Laboratory data

As measured, Fe (Im-3m, α (bcc), dilute, for Cr, 1073 to 1173 K) is found to have a diffusion prefactor D0 of 8.52 cm²/s.

Ti (α, chemical diffusion, 0.14 at.% C to solubility limit, for C, 1009 to 1108 K) was studied experimentally, and its diffusion prefactor D0 equals 5.06 cm²/s.

Au (0-8.8 at% Ag, for Ag, 1073 to 1293 K) was studied experimentally, and its diffusion prefactor D0 equals 0.047 cm²/s.

SiC (for B, 2123 to 2523 K) was studied experimentally, and its diffusion prefactor D0 equals 160 cm²/s.